Reported measurements

Experiment gives SiO2 (α-quartz) a piezoelectric coefficient d25 of -0.73 pC/N.
Experiment gives Li2SO4(H2O) (monoclinic, class 2, 298 K) a piezoelectric coefficient d25 of -5 pC/N.